[measured] Na (for Tl, 297 to 356 K): diffusion prefactor D0 = 0.52 cm²/s